Measured properties

- URhGe (weak itinerant): magnetic order (experimental) ferromagnetic
- TbMnO3 (orthorhombic perovskite, cycloidal spiral in b-c plane below 28 K): magnetic order (experimental) antiferromagnetic
- MnCoGe (Pnma, TiNiSi type): magnetic order (experimental) ferromagnetic
- K2FeCl5(H2O): magnetic order (experimental) antiferromagnetic